Experimental results

- VN (fcc δ): melting point (lab-measured) 2360 °C